Measured properties

By experiment, one obtains for Cu3(MoO4)2(OH)2 (at 589 nm, lindgrenite, middle principal value) a refractive index of 2.

Measurements on AlF3 (at 589 nm, in the basal plane) yield a refractive index of 1.4.

Measurements on PbMoO4 (I41/a, at 404.6 nm, along c) yield a refractive index of 2.4.

By experiment, one obtains for BeSO4(H2O)4 (at 486 nm, in the basal plane) a refractive index of 1.5.

By experiment, one obtains for SiO2 (amorphous, film, at 632.8 nm, CVD from SiCl2H2 + N2O at 900 °C, contains some Cl) a refractive index of 1.5.

By experiment, one obtains for Mn4(AsO4)(OH)6 (at 589 nm, jarosewichite, middle principal value) a refractive index of 1.8.

By experiment, one obtains for ZrSiO4 (at 589 nm, zircon, approximate, natural mineral, along c) a refractive index of 2.

By experiment, one obtains for KNH2SO3 (at 589 nm, middle principal value) a refractive index of 1.5.

Measurements on CBr4 (at 589 nm, monoclinic, greatest principal value) yield a refractive index of 1.7.

Measurements on CaMgB6O8(OH)6(H2O)3 (at 589 nm, hydroboracite, least principal value) yield a refractive index of 1.5.

Measurements on Fe3(PO4)2(H2O)8 (at 589 nm, vivianite, fresh, unoxidised, greatest principal value) yield a refractive index of 1.6.

By experiment, one obtains for CaSe (extrapolated to infinite wavelength) a refractive index of 2.1.